Experimental results

[experimental] RbMnF4 (monoclinic, 298 K): unit cell = a = 7.812 Å
[experimental] Cu2ZnSe4Ge: unit cell = a = 5.622 Å, c = 11.06 Å
[experimental] Y0.40Tm0.60NiO3 (powder, monoclinic perovskite, 295 K): unit cell = a = 5.157 Å, b = 5.508 Å, c = 7.39 Å
[experimental] NaEu9(SiO4)6O2 (P63/m, powder, apatite): unit cell = a = 9.456 Å, c = 6.912 Å
[experimental] TiP2: unit cell = b = 3.345 Å
[experimental] Hg3Zr (cubic): unit cell = a = 4.365 Å
[experimental] FeTiO3 (R-3, ilmenite): unit cell = a = 5.088 Å, c = 14.093 Å
[experimental] MgCaAl2(PO4)2(OH)4(H2O)7 (angastonite, triclinic, 87 K): unit cell = a = 13.259 Å, b = 26.98 Å, c = 6.127 Å
[experimental] K2PtCl6 (Fm-3m, K2PtCl6 type): unit cell = a = 9.73 Å
[experimental] CeP (Fm-3m, NaCl type, structure type probable): unit cell = a = 5.9 Å
[experimental] La (Fm-3m, β, fcc, high-temperature phase, above 310 C): unit cell = a = 5.303 Å
[experimental] SrPd2P2 (I4/mmm, powder, ThCr2Si2 type): unit cell = c = 9.724 Å
[experimental] Cu3FeS8 (fukuchilite): unit cell = a = 5.58 Å
[experimental] Ti2SC (hexagonal): unit cell = a = 3.2 Å, c = 11.2 Å
[experimental] PdSn4 (PtSn4 type): unit cell = a = 6.4 Å, b = 6.43 Å, c = 11.44 Å
[experimental] Na2(Al2Si3)O10(H2O)2 (natrolite): unit cell = a = 18.3 Å, b = 18.55 Å, c = 6.58 Å
[experimental] Pb9K(AsO4)5(SiO4) (P63/m, apatite): unit cell = a = 10.06 Å, c = 7.4 Å
[experimental] LiH (Fm-3m, rock-salt, deuteride, 6LiD isotopic composition, 513 K): unit cell = a = 4.111 Å
[experimental] HoOF (R-3m, rhombohedral, hexagonal axes): unit cell = a = 3.801 Å, c = 18.95 Å
[experimental] NiMn (P4/mmm, L1_0): unit cell = a = 3.7 Å, c = 3.54 Å
[experimental] Cu6MoSnS8 (hemusite, cubic): unit cell = a = 10.82 Å
[experimental] Tl2Ba2Ca2Cu3O10 (Tl-2223): unit cell = a = 3.85 Å
[experimental] Ba1.14K0.72VS4: unit cell = a = 9.158 Å, b = 12.144 Å, c = 6.729 Å
[experimental] CoSn2 (I4/mcm, C16): unit cell = a = 6.363 Å, c = 5.456 Å